Measured properties

| compound | static permittivity, experimental |
|---|---|
| NH4H2PO4 (at 0.98 GHz, along a, 298 K) | 55.5 |
| SrNdGaO4 (ceramic, at microwave frequency) | 21.4 |